Measured properties

## ZnTi (Pm-3m, B2 (CsCl type))
Lab-measured results
unit cell: a = 3.146 Å

## Mg0.6Mn0.4Fe2O4
Lab-measured results
unit cell: a = 8.41 Å